Some typical values of the gap are 0 eV for UPt3, 0 eV for Au0.5Pt0.5, 0 eV for U2PtC2, 0 eV for PtTh, 0 eV for PtSb and 0 eV for UPt2.